Values from experiment

Se (at 589 nm, isotropic form) by measurement -> refractive index 2.9